Q: What superconducting temperature has been measured for LaIrSi2 (CeNiSi2 type, oC16)?
A: 2.03 K.

Q: What superconducting temperature has been measured for Nb3Sn2 (orthorhombic)?
A: 2.6 K.

Task: give the experimental result for Hf23Nb21Re16Ti20Zr20 (Im-3m).
Answer: superconducting temperature 5.3 K

Task: give the experimental result for UBe13 (L-type sample, approximate).
Answer: superconducting temperature 0.75 K

Task: give the experimental result for PbMo6S8 (PbMo6S8 type, early 1972 sample).
Answer: superconducting temperature 13.7 K

Task: give the experimental result for InN (film, hexagonal).
Answer: superconducting temperature 1.5 K

Q: What superconducting temperature has been measured for Re70Mo30 (amorphous, film, sputtered or co-evaporated metallic glass)?
A: 7.6 K.

Task: give the experimental result for Li2Pt3B (polycrystal, approximate).
Answer: superconducting temperature 2.4 K

Q: What superconducting temperature has been measured for B4ErRh4 (tP18 (B4CeCo4 type))?
A: 8.7 K.

Q: What superconducting temperature has been measured for Ag0.34In0.15Pb0.24Bi0.29Te0.65Se0.34 (Fm-3m, NaCl type)?
A: 2 K.

Q: What superconducting temperature has been measured for Sc0.2167Zr0.2167Nb0.2167Rh0.175Pd0.175 (Pm-3m, CsCl type)?
A: 9.3 K.

Task: give the experimental result for Tb1.2Mo6S8.
Answer: superconducting temperature 2.05 K